Values from experiment

| composition | Schottky barrier for holes [eV], lab-measured |
|---|---|
| GaP (p-type, with Au) | 0.94 |